| formula | unit cell, experimental |
|---|---|
| CaSc2O4 (CaFe2O4 type) | b = 11.2 Å, c = 3.16 Å |
| La0.5Ca0.5Mn0.6Fe0.4O3 (powder, orthorhombic perovskite) | a = 5.44 Å, b = 7.67 Å, c = 5.44 Å |
| Cu8GeS6 (α, orthorhombic) | a = 7.045 Å, b = 6.966 Å, c = 9.87 Å |
| Ta0.9W0.1S2 (P-3m1, CdI2 type) | a = 3.331 Å, c = 5.944 Å |
| Sr(Ni0.5U0.5)O3 ((NH4)3FeF6 type) | a = 8.15 Å |
| Ca9Y(P0.4V0.6O4)7 (R3c, powder, whitlockite-type) | a = 10.687 Å, c = 37.598 Å |
| NbGe2 (P6222, CrSi2 type) | c = 6.778 Å |
| NdGaSb2 (tetragonal) | a = 4.349 Å, c = 44.579 Å |
| SmTe (Fm-3m, NaCl type) | a = 6.595 Å |
| KFe(SO4)2 (yavapaite) | a = 8.152 Å, b = 5.153 Å, c = 7.877 Å |
| In0.53Ga0.47As | a = 5.868 Å |
| K2SO4 (arcanite, orthorhombic) | a = 5.73 Å, b = 10.01 Å, c = 7.42 Å |
| Nd6CoGe2S14 (hexagonal) | a = 10.087 Å |
| Ca5(PO4)3OH (hydroxyapatite, prepared from very dilute solutions) | a = 9.421 Å, c = 6.882 Å |
| K0.5Na0.5NbO3 (ceramic, orthorhombic perovskite, 298 K) | a = 3.955 Å, b = 5.638 Å, c = 5.678 Å |
| Tb6Co7Ga21 (Ho6Co7Ga21 type) | a = 16.734 Å, c = 4.154 Å |
| NdRu4Sb12 (Im-3, filled skutterudite) | a = 9.264 Å |
| Na2Mn3O7 (triclinic) | a = 6.636 Å, b = 6.854 Å, c = 7.548 Å |
| CeIr2Ge2 (P4/nmm, CaBe2Ge2 type) | a = 4.246 Å, c = 10.098 Å |
| Ba3Si4Nb6O26 (P-62m) | a = 9 Å, c = 7.89 Å |
| SiO2 (low quartz, natural, California, smoky, 298 K) | a = 4.913 Å, c = 5.405 Å |
| AlCr2 (tetragonal) | a = 3.004 Å, c = 8.648 Å |
| K4Ni(NO2)6 (Fm-3, K3Co(NO2)6 type) | a = 10.49 Å |
| GaN (film, (0001) surface 1x1 periodicity, epitaxial layer on Al2O3, 298 K) | a = 3.19 Å |